Reported measurements

compound, source, extinction coefficient
Si (at 546 nm), experimental, 0.03
"MoSi2 (I4/mmm, at 619.9 nm, C11b, along c)", experimental, 2.647
Rh (at 633 nm), experimental, 5.64
"Ti (at 632.8 nm, in ultrahigh vacuum)", experimental, 3.54
"Al (film, at 9000 nm, unannealed film, 89% dense, 295 K)", experimental, 62.1
PbTe (at 495.9 nm), experimental, 2.86
"Ag (film, at 2000 nm, thick annealed film)", experimental, 14.4
"Zn (at 589.3 nm, bulk metal)", experimental, 4.66
"Au (film, at 600 nm, thin film deposited in vacuum)", experimental, 2.897
Rh (at 633 nm), experimental, 5.6102
Pb (at 633 nm), experimental, 3.48
Be (at 632.8 nm), experimental, 3.19
"Ag (film, at 600 nm, evaporated)", experimental, 3.75
"MoSe2 (P63/mmc, at 630 nm, 2H)", experimental, 1.25
"Pd2Si (at 167.5 nm, in the basal plane)", experimental, 0.978
"As2Se3 (at 20000 nm, along a)", experimental, 0.0017